{"formula": "Ag2Se (direct, 298 K)", "source": "measured", "band gap [eV]": 0.1}
{"formula": "NaTaO3 (powder)", "source": "measured", "band gap [eV]": 4.0}
{"formula": "Al0.26Ga0.74As (film, band-edge photoluminescence peak energy, composition by AES, photoluminescence, 296 K)", "source": "measured", "band gap [eV]": 1.8}
{"formula": "Zn0.13Mg0.87Se (film, barrier layer lattice-matched to InP, photoluminescence, 298 K)", "source": "measured", "band gap [eV]": 3.5}
{"formula": "SnTe (8e+20 carriers per cm³, p-type, tunnelling, 4.2 K)", "source": "measured", "band gap [eV]": 0.3}
{"formula": "Al0.23Ga0.77N (film, direct, extrapolated from squared intensity, EELS)", "source": "measured", "band gap [eV]": 3.7}
{"formula": "PbSe (interband magneto-optics, 1.5 K)", "source": "measured", "band gap [eV]": 0.1}
{"formula": "Sr2IrO4 (Mott insulating gap, away from defects, local density of states)", "source": "measured", "band gap [eV]": 0.6}